Experimental results

compound & method & unit cell \\
\hline
TlSbSe2 (film, oP8) & experiment & a = 4.18 Å, b = 4.5 Å, c = 12 Å \\